Measured properties

Li (P63/mmc, A3, low-temperature phase, transforms at -195 C) | experimental | unit cell a = 3.111 Å
SrNb2O6 (powder) | experimental | unit cell a = 7.721 Å, b = 5.593 Å, c = 10.982 Å